Consider Pb2V3Se5O18, which has a band gap of around 3.14 eV.

The band gap of Mg2GeSe4 is 2.02 eV.